Experimental results

Experiments find that ZrFe2 (Fd-3m, cubic Laves, first of two magnetic subspectra, for Fe, 298 K) has a quadrupole splitting of 0.11 mm/s. Experiment gives Fe3(PO4)2(H2O)8 (low temperature, for Fe) a quadrupole splitting of 3 mm/s. Experiments find that FeOOH (lepidocrocite, paramagnetic doublet, for Fe, 298 K) has a quadrupole splitting of 0.53 mm/s. Experiments find that Y2Fe14B (16k1 site, for Fe, 298 K) has a quadrupole splitting of 0.11 mm/s. Experiments find that CsFeF4 (α, for Fe, 296 K) has a quadrupole splitting of 1.55 mm/s. Experiments find that CaFe3Si2O8(OH) (ilvaite, Fe(III) on A site, for Fe, 190 K) has a quadrupole splitting of 1.4 mm/s. Experiment gives MgF2 (P42/mnm, rutile, dilute Fe3+ impurity from 57Co decay, for Fe, 295 K) a quadrupole splitting of 1.56 mm/s. Experiment gives Sr(SnF3)2 (for Sn, 80 K) a quadrupole splitting of 1.75 mm/s. Experiment gives Li3Fe(CN)6(H2O)4 (for Fe) a quadrupole splitting of 0.29 mm/s. Experiments find that YbCrO3 (dilute Fe probe, for Fe, 296 K) has a quadrupole splitting of 0.24 mm/s. Experiments find that Sr0.7Nd0.3Fe11.7Co0.3O19 (P63/mmc, powder, magnetoplumbite, 2b site, for Fe, 298 K) has a quadrupole splitting of 2.21 mm/s. Experiment gives SrFe3Cr9O19 (12k site, paramagnetic, for Fe, 295 K) a quadrupole splitting of 0.9 mm/s. Experiment gives FeOOH (β, second of two listed doublets, for Fe, 298 K) a quadrupole splitting of 0.95 mm/s. Experiment gives FeAsS (arsenopyrite, octahedral Fe2+, for Fe, 298 K) a quadrupole splitting of 1.15 mm/s. Experiments find that Fe9O3(Si6O17)(OH)5 (P21/c, deerite, Fe2+, inner doublet; natural sample, minor Mg, Al, for Fe, 295 K) has a quadrupole splitting of 2.57 mm/s. Experiment gives Na3Fe(CN)5NH3(H2O) (for Fe, 298 K) a quadrupole splitting of 0.671 mm/s. Experiments find that FeB (alpha, for Fe, 4.2 K) has a quadrupole splitting of 0.4 mm/s. Experiment gives RbFeBr3 (P63/mmc, for Fe, 298 K) a quadrupole splitting of 1.27 mm/s. Experiment gives In2O3 (Sn-doped, 0.025 to 5 at.% Sn, Sn(IV) dopant site, for Sn) a quadrupole splitting of 0.6 mm/s. Experiment gives SnO (for Sn, 296 K) a quadrupole splitting of 1.31 mm/s. Experiment gives Fe2O3 (R-3c, α, for Fe, 300 K) a quadrupole splitting of 0.4 mm/s. Experiment gives Eu1.85Sr0.15Cu0.99Fe0.01O4 (polycrystal, T', D site (interstitial oxygen), for Fe, 295 K) a quadrupole splitting of 0.7 mm/s. Experiments find that Fe12Sb12O32S2 (versiliaite, Fe3+, for Fe, 298 K) has a quadrupole splitting of 0.51 mm/s. Experiment gives FeTi (amorphous, film, approximate; average composition Fe50Ti50, sputtered multilayer with repeat length below 2 nm, for Fe) a quadrupole splitting of 0.71 mm/s. Experiments find that FeSi2 (β (orthorhombic), second of two Fe sites (isomer shift 0.157 mm/s), for Fe, 298 K) has a quadrupole splitting of 0.434 mm/s. Experiment gives Zn0.95Fe0.05S (P63mc, wurtzite, tetrahedral Fe2+, component with 46% intensity, for Fe, 298 K) a quadrupole splitting of 0.56 mm/s. Experiments find that Mg0.914Fe0.076Al1.999O4 (Fd-3m, spinel, tetrahedral Fe2+, major doublet; natural, unannealed, for Fe, 220 K) has a quadrupole splitting of 0.27 mm/s. Experiment gives Fe1.7Mg0.3Al4Si2O10(OH)4 (chloritoid, octahedral Fe3+, for Fe, 298 K) a quadrupole splitting of 0.98 mm/s. Experiment gives Fe2O3 (R-3c, polycrystal, α, haematite, quadrupole shift of magnetic sextet, for Fe, 300 K) a quadrupole splitting of 0.15 mm/s. Experiments find that FeN0.098 (austenite (fcc), Fe with 1 N neighbour; random-structure fit, for Fe) has a quadrupole splitting of 0.25 mm/s. Experiment gives KFe3AlSi3O10(OH)2 (annite, Fe3+ doublet, synthetic, for Fe, 295 K) a quadrupole splitting of 0.55 mm/s. Experiments find that FeCrO3 (α (haematite), doublet, for Fe, 300 K) has a quadrupole splitting of 0.36 mm/s.